When MnB2 (298 K) is measured, the formation enthalpy is -94.2 kJ/mol.
Researchers measured GdPt (298 K) and found that its formation enthalpy is -218.6 kJ/mol.
When CaWO4 (scheelite, 298 K) is measured, the formation enthalpy is -1645.2 kJ/mol.
When HgS (F-43m, metacinnabar, 298.15 K) is measured, the formation enthalpy is -46.27 kJ/mol.
When LiH is measured, the formation enthalpy is -90.45 kJ/mol.
When Mg2Sn is measured, the formation enthalpy is -78.4 kJ/mol.
Researchers measured Cs2WCl6 (298 K) and found that its formation enthalpy is -1446 kJ/mol.
Researchers measured Ag2O (298 K) and found that its formation enthalpy is -31.15 kJ/mol.
When CoCl2 (298 K) is measured, the formation enthalpy is -326 kJ/mol.
Researchers measured Mn2O3 (cubic) and found that its formation enthalpy is -959 kJ/mol.
Researchers measured FeBr2 and found that its formation enthalpy is -251.1 kJ/mol.
Researchers measured YbSe (mean of second and third law, EuSe thermal functions used, 298 K) and found that its formation enthalpy is -443.9 kJ/mol.
Researchers measured GeO2 (298 K) and found that its formation enthalpy is -537.5 kJ/mol.
When MgV2O6 (298 K) is measured, the formation enthalpy is -2200.5 kJ/mol.
Researchers measured BeSeO4(H2O)4 (orthorhombic) and found that its formation enthalpy is -2170 kJ/mol.
When Zn3As2 (298 K) is measured, the formation enthalpy is -133.9 kJ/mol.
When Nb2N (298 K) is measured, the formation enthalpy is -248.6 kJ/mol.
When Ni0.7Pt0.3 (solid solution from solid elements, 298 K) is measured, the formation enthalpy is -7.811 kJ/mol.
Researchers measured WO2 (298 K) and found that its formation enthalpy is -589.9 kJ/mol.
When ScOCl (298 K) is measured, the formation enthalpy is -957.3 kJ/mol.
When BN (hexagonal, 298 K) is measured, the formation enthalpy is -253.9 kJ/mol.
Researchers measured K2CrO4 (298 K) and found that its formation enthalpy is -1383 kJ/mol.
When SO3 (β, 298 K) is measured, the formation enthalpy is -454.5 kJ/mol.
Researchers measured NaSCN (298 K) and found that its formation enthalpy is -170.5 kJ/mol.